Values from experiment

composition & method & thermal conductivity [W/(m K)] \\
\hline
Be (293 K) & experiment & 205 \\
Li (solid at the melting point) & experiment & 71 \\
SiO2 (quartz, along c, 15 K) & experiment & 1250 \\
SiO2 (quartz, along c, 422 K) & experiment & 8.4 \\
VB2 (P6/mmm, AlB2 type) & experiment & 42.3 \\
GeS (approximate, 298 K) & experiment & 2 \\
W (773.15 K) & experiment & 119.79 \\
NaCl (recommended from compiled experimental data, 348 K) & experiment & 5.4 \\